Measurements on Ti3Si (P42/n, Ti3P type) yield a unit cell of a = 10.206 Å, c = 5.069 Å. Measurements on BaSe(SO3)2(H2O)2 yield a unit cell of a = 9 Å, b = 17.84 Å, c = 10.74 Å. Measurements on Zr2O(SO4)3(H2O)5 (monoclinic) yield a unit cell of a = 13.13 Å, b = 6.5 Å, c = 15.13 Å. Measurements on Ni75Al21V4 (Pm-3m, L1_2, homogenized and aged, 293 K) yield a unit cell of a = 3.567 Å. By experiment, one obtains for HfSe3 (monoclinic, ZrSe3 type B, first setting, unique axis c along chains) a unit cell of a = 5.388 Å, b = 9.428 Å, c = 3.722 Å. By experiment, one obtains for NH4NO3 (III) a unit cell of b = 5.845 Å. Measurements on KAl0.973Fe0.027Si2O6 (leucite, tetragonal, synthesised at 650 °C, 2 kb; nominal composition) yield a unit cell of a = 13.066 Å, c = 13.778 Å. Measurements on Bi4Ti3O12 (bismuth layered perovskite, orthorhombic cell, 298 K) yield a unit cell of c = 32.84 Å. By experiment, one obtains for Pb (293 K) a unit cell of a = 4.949 Å. Measurements on ReN0.4 (L'1) yield a unit cell of a = 3.92 Å. Measurements on Cu2EuGeS4 (trigonal) yield a unit cell of a = 6.119 Å, c = 15.258 Å. By experiment, one obtains for Th(AsO3)4 (α, orthorhombic) a unit cell of a = 14.96 Å, b = 15.57 Å, c = 9.41 Å.